Laboratory data

Q: What activation energy of diffusion has been measured for Fe (Fm-3m, polycrystal, γ, for Ni, 1409 to 1673 K)?
A: 314 kJ/mol.

Task: give the experimental result for Cu (for Zn).
Answer: activation energy of diffusion 190.1 kJ/mol

Q: What activation energy of diffusion has been measured for Ge (for B)?
A: 439.61 kJ/mol.

Q: What activation energy of diffusion has been measured for Co (for Co, 1050 to 1300 K)?
A: 274 kJ/mol.

Task: give the experimental result for Zr (polycrystal, for V, 1166 to 1480 K).
Answer: activation energy of diffusion 116.55 kJ/mol

Task: give the experimental result for Mo0.2Ti0.8 (β, chemical interdiffusion, for Mo, 1483 to 1873 K).
Answer: activation energy of diffusion 217.7 kJ/mol

Task: give the experimental result for Cu (for Tl).
Answer: activation energy of diffusion 181 kJ/mol

Q: What activation energy of diffusion has been measured for Ni (above 631 K, for H)?
A: 40.5 kJ/mol.

Q: What activation energy of diffusion has been measured for Tl (alpha, for Au, along c, 380 to 490 K)?
A: 11.7 kJ/mol.

Q: What activation energy of diffusion has been measured for Mo0.1Ti0.9 (polycrystal, for U, 1173 to 1673 K)?
A: 237.4 kJ/mol.

Task: give the experimental result for Ge (for As, 900 to 1200 K).
Answer: activation energy of diffusion 232 kJ/mol

Q: What activation energy of diffusion has been measured for Ni0.87Cr0.13 (for Cr, 1223 to 1473 K)?
A: 229 kJ/mol.

Q: What activation energy of diffusion has been measured for Al2O3 (R-3c, α, for Ni, 1473 to 1973 K)?
A: 280 kJ/mol.

Task: give the experimental result for YBa2Cu3O7 (lattice diffusion, approximate value, for Cu).
Answer: activation energy of diffusion 260 kJ/mol

Q: What activation energy of diffusion has been measured for Pd80Si20 (amorphous, hydrogen content unknown, for H)?
A: 24 kJ/mol.

Task: give the experimental result for Ag0.985Ge0.015 (for Ag, 973 to 1123 K).
Answer: activation energy of diffusion 184.5 kJ/mol

Q: What activation energy of diffusion has been measured for Nb (polycrystal, for Fe, 1663 to 2373 K)?
A: 325.3 kJ/mol.

Q: What activation energy of diffusion has been measured for Fe0.6602Mn0.3398 (polycrystal, for Fe, 1263 to 1573 K)?
A: 276.7 kJ/mol.

Task: give the experimental result for Fe (γ, volume diffusion, 63Ni tracer, for Ni, 1403 to 1453 K).
Answer: activation energy of diffusion 279.1 kJ/mol

Q: What activation energy of diffusion has been measured for Fe (99.7% Fe, for Fe)?
A: 280 kJ/mol.

Task: give the experimental result for Au0.95Pt0.05 (intrinsic diffusion in a concentration gradient, for Au).
Answer: activation energy of diffusion 190.9 kJ/mol

Q: What activation energy of diffusion has been measured for Si (Fd-3m, diamond cubic, for Si)?
A: 496 kJ/mol.

Q: What activation energy of diffusion has been measured for Sn (for Sb, along [100], 470 to 500 K)?
A: 123 kJ/mol.

Q: What activation energy of diffusion has been measured for Fe (lattice diffusion, T >= 325 K, for H)?
A: 6.88 kJ/mol.

Task: give the experimental result for Ni (chemical diffusion, dilute solute, for C, 1123 to 1373 K).
Answer: activation energy of diffusion 149.3 kJ/mol

Q: What activation energy of diffusion has been measured for Al0.9723Mg0.0277 (polycrystal, for Zn, 688 to 848 K)?
A: 119 kJ/mol.

Task: give the experimental result for Pb (for Pb).
Answer: activation energy of diffusion 109 kJ/mol

Q: What activation energy of diffusion has been measured for Ag (for H)?
A: 31 kJ/mol.

Task: give the experimental result for Ni75.1Al24.9 (Pm-3m, L1_2, for Fe).
Answer: activation energy of diffusion 335 kJ/mol

Task: give the experimental result for Fe (α, for Zn, 1072 to 1169 K).
Answer: activation energy of diffusion 263 kJ/mol

Task: give the experimental result for Zr (β, chemical diffusion, solid solution range, for O, 1273 to 1573 K).
Answer: activation energy of diffusion 118.1 kJ/mol

Task: give the experimental result for Hf (α, for C, 1393 to 2033 K).
Answer: activation energy of diffusion 312 kJ/mol